Researchers measured CoCr2Te4 (monoclinic) and found that its unit cell is a = 6.7 Å, b = 3.76 Å, c = 12.53 Å. Researchers measured ZnAs2 (monoclinic) and found that its unit cell is b = 7.691 Å. When CoGeF6(H2O)6 (R-3m, doubled a axis, 2 x 9.78) is measured, the unit cell is a = 19.55 Å. When Mn3Si2O5(OH)4 (powder, caryopilite 1M, natural mineral, subcell of modulated structure) is measured, the unit cell is a = 5.692 Å, b = 9.86 Å, c = 7.513 Å.